| formula | work function [eV], measured |
|---|---|
| Yb (Fm-3m, fcc) | 2.5 |
| Rh | 4.6 |
| Cd | 4.17 |
| ThB6 (Richardson constant 0.3 A/cm2K2) | 2.92 |
| BaSe (cubic, 1043 to 1373 K) | 2.07 |
| Sr | 2.62 |
| Mo | 4.234 |
| ZrB2 (extrapolated to 0 K from linear high-temperature dependence) | 3.69 |
| Ni (film, after annealing at 373 K) | 5.28 |
| TiO2 (activated, Richardson constant 0.458, 1750 to 2000 K) | 3.87 |
| Ru | 4.66 |
| ReSi2 | 3.64 |
| Cr5B3 (298 K) | 2.74 |
| Re (polycrystal, average over exposed faces, mean of several experiments) | 5.1 |
| ThS (film, approximate Richardson value, coating on tungsten wire) | 3.4 |
| Ta (polycrystal) | 4.15 |
| NiO (film, polycrystalline) | 6.3 |
| WSi2 (approximate, effective thermionic, 1350 to 1610 K) | 4.62 |
| Ni (mean of scattered literature measurements) | 4.84 |
| Ta ((100) face, bcc) | 4.15 |
| Sn (clean surface in vacuum) | 4.4 |
| W ((111) face, 2300 to 2800 K) | 4.49 |
| Ba (approximate, surface state affects value) | 2.52 |
| TaSi2 (approximate mid-value of reported values) | 4.2 |